Measured properties

Task: give the experimental result for Si (interstitial Cu, intrinsic diffusion without acceptor pairing, for Cu).
Answer: activation energy of diffusion 0.1801 eV